Experimental results

| compound | unit cell, measured |
|---|---|
| Re (hexagonal) | a = 2.76 Å, c = 4.458 Å |
| Ba2ONa | a = 6.591 Å, b = 15.327 Å, c = 6.939 Å |
| Tl2CaFe(NO2)6 (J2_1 or related structure) | a = 10.3 Å |
| W2N (Fm-3m, NaCl type) | a = 4.128 Å |
| HoB2 (P6/mmm, polycrystal, AlB2 type) | a = 3.281 Å, c = 3.813 Å |
| MnGaF5 (α, monoclinic) | a = 8.56 Å, b = 6.26 Å, c = 7.41 Å |
| Mn7C3 (orthorhombic) | a = 4.545 Å, b = 6.962 Å, c = 11.984 Å |
| BaGa0.2Fe11.8O19 (ceramic, M-type hexaferrite, sintered with 3 wt% Bi2O3 aid, 298 K) | a = 5.89 Å, c = 23.208 Å |
| W2N (β, fcc metal sublattice, prepared by nitriding at 700-800 C) | a = 4.126 Å |
| UP0.60Se0.40 | a = 5.65 Å |
| MgSiO3 (orthorhombic) | a = 8.83 Å, b = 18.2 Å, c = 5.19 Å |
| PdGe (B31) | a = 5.782 Å, b = 3.481 Å, c = 6.259 Å |
| Cr3C2 (orthorhombic) | a = 5.5 Å, b = 11.49 Å, c = 2.83 Å |
| SrAl0.5Nb0.5O3 (Pm-3m, simple cubic perovskite) | a = 3.9 Å |
| OsTe2Cl12 (tetragonal) | a = 8.88 Å, b = 8.88 Å, c = 9.84 Å |
| Mn11Ge8 (orthorhombic Cr11Ge8 type, Pnam setting) | a = 13.201 Å, b = 15.878 Å, c = 5.087 Å |